Laboratory data

## K2SO3 (hexagonal)
Lab-measured results
formation enthalpy: -266.9 kcal/mol